As measured, Cs3BAs2 (monoclinic) is found to have a density of 3.929 g/cm³.
UOCl (tetragonal) was studied experimentally, and its density equals 8.78 g/cm³.
FeSi was studied experimentally, and its density equals 6.16 g/cm³.
As measured, (NH4)2CrO4 (298 K) is found to have a density of 1.9 g/cm³.
As measured, NiAsS (gersdorffite) is found to have a density of 5.9 g/cm³.
As measured, Co3S4 (linnaeite) is found to have a density of 4.86 g/cm³.
PbCl2 (orthorhombic, 277 K) was studied experimentally, and its density equals 5.909 g/cm³.
S8O (Pca21) was studied experimentally, and its density equals 2.13 g/cm³.
BaTi5O11 (P21/c, monoclinic, X-ray density) was studied experimentally, and its density equals 4.58 g/cm³.
Cu2FeSnS4 (stannite, average specific gravity of natural samples) was studied experimentally, and its density equals 4.4 g/cm³.
Pt0.9Ir0.1 was studied experimentally, and its density equals 21.62 g/cm³.
As measured, B (R-3m, β-rhombohedral, 99.5% purity, 298 K) is found to have a density of 2.35 g/cm³.
As measured, I (A14) is found to have a density of 4.933 g/cm³.
MnSi (cubic) was studied experimentally, and its density equals 5.9 g/cm³.
As measured, Ce3Fe25.0Cr4.0H5.4 (C2/m, powder) is found to have a density of 7.593 g/cm³.
As measured, CaSO4(H2O)2 (gypsum, specific gravity of mineral) is found to have a density of 2.3 g/cm³.
SmN was studied experimentally, and its density equals 8.494 g/cm³.
KO2 (calculated from lattice constants) was studied experimentally, and its density equals 2.14 g/cm³.
As measured, NaCa2Al5Si5O20(H2O)6 (Pnma, thomsonite, X-ray density from cell) is found to have a density of 2.366 g/cm³.
As measured, Ca4Al6O13 (I-43m, sodalite type, directly measured density) is found to have a density of 2.5 g/cm³.
As measured, Ag4MnSb2S6 (P21/c, samsonite, calculated from X-ray cell) is found to have a density of 5.5 g/cm³.
As measured, NiSO3(H2O)6 (R3, hexagonal) is found to have a density of 2.034 g/cm³.
TiN (Fm-3m, NaCl type) was studied experimentally, and its density equals 5.43 g/cm³.
LiCoO2 (R-3m, layered alpha-NaFeO2 type, theoretical (crystal) density) was studied experimentally, and its density equals 5.1 g/cm³.